Laboratory data

By experiment, one obtains for CaFe4O7 a Curie temperature of 403 K.
By experiment, one obtains for MnFeCrO4 (spinel) a Curie temperature of 370 K.
Measurements on Co0.5Zn0.5Fe2O4 (Fd-3m, spinel, ferrimagnetic Néel temperature, affected by spin relaxation) yield a Curie temperature of 448 K.
Measurements on Nd1.1Fe4B4 (approximate value) yield a Curie temperature of 18 K.
By experiment, one obtains for Fe20Ni60B19P1 (amorphous) a Curie temperature of 410 K.
Measurements on LaMnO3.07 (polycrystal, orthorhombic perovskite, cation-deficient) yield a Curie temperature of 160 K.
By experiment, one obtains for Fe3Al (Fm-3m, D0_3) a Curie temperature of 713 K.
Measurements on YFe11TiN0.8 yield a Curie temperature of 742 K.